The bandgap is 1.64 eV for Mo6S3Br6 and 0.54 eV for SnBi2S4.